Values from experiment

CoO (monoclinic, below 280 K) by measurement -> unit cell a = 5.183 Å, b = 3.015 Å, c = 3.017 Å